Laboratory data

By experiment, one obtains for Li2Si2O5 (at 589 nm, orthorhombic, greatest principal value) a refractive index of 1.558.